The band gap is 4.12 eV in Li4MgGe2S7, against 2.35 eV in BaSn2S5.